compound & method & band gap [eV] \\
\hline
SiO2 (amorphous, film, approximate, not necessarily direct, photoconductivity onset) & experiment & 9.0 \\
In0.70Al0.30As (film, direct, metamorphic layer on GaAs, photoreflectance, 300 K) & experiment & 1.0 \\
BiTeBr (P-3m1) & experiment & 0.5 \\
AgGaTe2 (approximate) & experiment & 1.2 \\
CdS (hexagonal, direct, 77 K) & experiment & 2.6 \\
Si (rounded to one figure) & experiment & 1.0 \\
Rb2FeGe3S8 (monoclinic) & experiment & 1.6 \\
GaSb (cubic, 0 K) & experiment & 0.8 \\
Ga0.5In0.5P (film, approximate lowest value, partly ordered, grown near 650 C, photoluminescence) & experiment & 1.9 \\
InAs (direct; n-type, n = 1-4e17 cm-3, optical absorption, 300 K) & experiment & 0.3 \\
In2Te3 (β, reported as indirect, photoemission) & experiment & 0.9 \\
SnS2 (film, plasma-deposited on conducting oxide) & experiment & 2.2 \\